Experimental results

In the laboratory, LiH0.975F0.025 (from 1s-2s spacing, hydrogen-like formula; low temperature) shows an exciton binding energy of 75 meV.

According to lab measurements, C (Fd-3m, diamond, free indirect exciton, natural type IIb) has an exciton binding energy of 80 meV.

According to lab measurements, GaSe has an exciton binding energy of 20 meV.

In the laboratory, C (Fd-3m, diamond, upper valence band exciton, gap minus exciton energy) shows an exciton binding energy of 81 meV.

In the laboratory, ZnSe shows an exciton binding energy of 20 meV.

In the laboratory, GaN (P63mc, film, wurtzite, A exciton, strained epilayer) shows an exciton binding energy of 20 meV.

In the laboratory, CdTe (bulk, typical value) shows an exciton binding energy of 10 meV.

According to lab measurements, AgBr (indirect exciton) has an exciton binding energy of 28 meV.

According to lab measurements, GaAs (free exciton, 2 K) has an exciton binding energy of 4.4 meV.

According to lab measurements, AgBr (free exciton, approximate value) has an exciton binding energy of 22 meV.

According to lab measurements, ZnS (P63mc, wurtzite) has an exciton binding energy of 36 meV.